Experiments find that Ba2Sb (I4/mmm, La2Sb type) has a density of 5.2 g/cm³. Experiments find that Mg3Bi2(NO3)12(H2O)24 (289 K) has a density of 2.3 g/cm³. Experiment gives GdF3 (293 K) a density of 7 g/cm³. Experiments find that UAsS (P4/nmm, PbFCl type) has a density of 9.3 g/cm³. Experiment gives K2SO4 (arcanite) a density of 2.7 g/cm³. Experiments find that Bi (electrolytic, 298 K) has a density of 9.8 g/cm³. Experiment gives GaAs (cubic, 300 K) a density of 5.3 g/cm³. Experiment gives Ca3Cr2Si3O12 (Ia-3d, uvarovite, specific gravity of mineral) a density of 3.9 g/cm³. Experiment gives FeSe2 (Pnnm, 300 K) a density of 7.1 g/cm³. Experiments find that As (rhombohedral, 298 K) has a density of 5.8 g/cm³. Experiments find that WC (ceramic, hot pressed, 298 K) has a density of 16 g/cm³. Experiment gives Pt(NH3)2Cl2 (cis isomer) a density of 3.7 g/cm³. Experiments find that Al6Si2O13 (mullite, theoretical (fully dense)) has a density of 3.2 g/cm³. Experiments find that Ba3Ge2O4Te3 (trigonal, calculated from lattice parameters) has a density of 5.4 g/cm³. Experiment gives Na11.20Sn2SbS12 (tetragonal, calculated from X-ray cell, 200 K) a density of 2.6 g/cm³. Experiments find that Ta2Se3 (P21/m, Mo2S3 type, X-ray density) has a density of 10 g/cm³. Experiment gives FeS2 (pyrite, approximate, natural mineral) a density of 5 g/cm³. Experiments find that H2O (Fd-3m, ice Ic, 110 K) has a density of 0.93 g/cm³. Experiment gives Fe3Al2(SiO4)3 (Ia-3d, almandine garnet) a density of 4.2 g/cm³. Experiments find that Ba(Bi0.5Ta0.5)O3 (perovskite-type) has a density of 8 g/cm³. Experiment gives CaCl2 (given as specific gravity) a density of 2.1 g/cm³. Experiment gives Ni(IO3)2 (298 K) a density of 5.1 g/cm³. Experiment gives Ta (reinforcement filament or whisker, from specific gravity) a density of 17 g/cm³. Experiments find that ZnTe (300 K) has a density of 5.7 g/cm³. Experiments find that MnEr2S4 (MnY2S4 type) has a density of 5.8 g/cm³. Experiment gives Sb a density of 6.7 g/cm³. Experiment gives Mg1.8Fe0.2SiO4 (Fd-3m, ringwoodite, anhydrous, at STP) a density of 3.7 g/cm³. Experiments find that AgCl has a density of 5.6 g/cm³. Experiments find that AlN (hexagonal, theoretical density) has a density of 3.3 g/cm³. Experiments find that K (given as specific gravity, 293 K) has a density of 0.86 g/cm³. Experiments find that KFCa4Si8O20(H2O)8 (apophyllite) has a density of 2.4 g/cm³. Experiments find that Na2SO4 (Dy-doped phosphor) has a density of 2.6 g/cm³.